compound & method & unit cell \\
\hline
LuFe0.75Mo0.25O3 (orthorhombic) & experiment & a = 5.218 Å, b = 5.63 Å, c = 7.469 Å \\
Nd1.093Fe4B4 (Fe-B sublattice subcell of composite structure, 298 K) & experiment & c = 3.891 Å \\
MgFe2O4 (Fd-3m, polycrystal, spinel, quenched) & experiment & a = 8.356 Å \\
Ca2FeReO6 (powder, monoclinic double perovskite) & experiment & a = 5.396 Å, b = 5.522 Å, c = 7.688 Å \\